Values from experiment

When Eu1.5Gd1.5Al0.5Fe4.5O12 (Ia-3d, garnet) is measured, the magnetic order is ferrimagnetic.
When GdCo2 (Fd-3m, MgCu2 type) is measured, the magnetic order is ferrimagnetic.
Researchers measured Co2MnO4 (Fd-3m, cubic inverse spinel, oxygen-rich, cation-deficient Co2MnO4+delta) and found that its magnetic order is ferrimagnetic.
When CeMn2Si2 (Mn sublattice, 80 to 379 K) is measured, the magnetic order is antiferromagnetic.
Researchers measured Fe2O3 (α, may show weak ferromagnetic moment from canting) and found that its magnetic order is antiferromagnetic.
When Lu2Fe17 (ground state at 5 K; incommensurate helimagnetic above 150 K) is measured, the magnetic order is ferromagnetic.
Researchers measured MnCr2S4 (Fd-3m, spinel) and found that its magnetic order is ferrimagnetic.
When HoB2C2 (LaB2C2 type, canted, coexisting with antiferroquadrupolar order) is measured, the magnetic order is antiferromagnetic.
Researchers measured HoPt2Al3 (Cmmm, YPt2Al3 type) and found that its magnetic order is antiferromagnetic.
When Zn0.85Mn0.10Cu0.05O (film) is measured, the magnetic order is ferromagnetic.
Researchers measured NdCo2B2C (I4/mmm, LuNi2B2C type) and found that its magnetic order is antiferromagnetic.
Researchers measured Ni2MnAl (B2/L21) and found that its magnetic order is antiferromagnetic.
When ErPt2 is measured, the magnetic order is ferromagnetic.
Researchers measured NdFe12B6 (sample not single phase) and found that its magnetic order is ferromagnetic.
When Nd2Fe12Si2BH1.9 (P42/mnm) is measured, the magnetic order is ferromagnetic.
When Pr3Co13B2 is measured, the magnetic order is ferromagnetic.
When UCo5.3 is measured, the magnetic order is ferromagnetic.
Researchers measured BaFeF4 (Cmc21) and found that its magnetic order is antiferromagnetic.
Researchers measured CoCl2 (ferromagnetic planes stacked antiferromagnetically, spins in the planes) and found that its magnetic order is antiferromagnetic.
Researchers measured TlNiF3 (P63/mmc, 6H) and found that its magnetic order is ferrimagnetic.
Researchers measured KCrF3 (perovskite) and found that its magnetic order is antiferromagnetic.
Researchers measured CuFeO2 and found that its magnetic order is antiferromagnetic.
When V2O3 (insulating phase below the metal-insulator transition) is measured, the magnetic order is antiferromagnetic.
When Eu2In (Pnma, Co2Si type) is measured, the magnetic order is ferromagnetic.
When Fe0.96Si0.04 is measured, the magnetic order is ferromagnetic.
When Ba2FeReO6 (polycrystal, cubic double perovskite) is measured, the magnetic order is ferrimagnetic.
When Pt3Fe (Pm-3m, Cu3Au type, ordered, stoichiometric, low temperature) is measured, the magnetic order is antiferromagnetic.
Researchers measured FeTe1.5 (NiAs type) and found that its magnetic order is antiferromagnetic.
Researchers measured Rb2MnCl4 (perovskite-type layer structure) and found that its magnetic order is antiferromagnetic.
When CeCoSi is measured, the magnetic order is antiferromagnetic.
When MnCr2O4 (Fd-3m, spinel, non-collinear B-site spins below 18 K) is measured, the magnetic order is ferrimagnetic.
When Lu2Fe14B (P42/mnm) is measured, the magnetic order is ferromagnetic.